By experiment, one obtains for Li13Sn5 (relative to BaSnO3, both 2d sites, for Sn, 298 K) an isomer shift of 2.07 mm/s.